composition	ferroelectric Curie temperature (lab-measured) [K]
Pb2CoNbO6 (perovskite)	284
GeTe	670
CuO (magnetically induced, ferroelectric only between 213 and 230 K)	230
SrBi2Nb2O9 (lambda-transition maximum)	690
K0.95Li0.05Ta0.48Nb0.52O3	380
Ca9.75Y0.5(PO4)7 (whitlockite type, noncentrosymmetric to centrosymmetric transition)	1073
SbTaO4	668
LiNbO3 (congruent composition)	1438
YCrO3 (powder, onset of diffuse ferro-paraelectric transition, from EPR anomalies)	430
SbSI0.77Br0.23	270
CsH2PO4	152
LiNbO3	1470
KH2PO4	122.88
La2Ti2O7 (transition to paraelectric Cmcm phase)	1773
BiFeO3 (R3c)	1093
KNO3	398
GeTe (approximate, rhombohedral to cubic NaCl structural transition)	720
Zn0.85Li0.15O (film, from dielectric anomaly)	330
Ni3V2O8 (approximate, magnetically induced polarisation along b, zero field)	6
BaTiO3 (ceramic, perovskite, sol-gel ceramic, sintered at 1300 C)	399
LiCu2O2	23
SrTiO3 (18O isotope-exchanged (about 92%), approximate)	25
BaTiO3 (ceramic, permittivity maximum at 1 kHz)	399
KIO3 (approximate value)	486
BiMnO3	773
Ba0.1Sr0.9TiO3 (ceramic)	65
BaTi2O5 (polycrystal, arc-melted, at 100 kHz)	750
KH2PO4	120
RbH2AsO4 (KDP type)	111
BaTiO3	406
TbMnO3 (onset of cycloidal spiral order)	28
BaTiO3 (tetragonal perovskite, upper limit of tetragonal phase)	393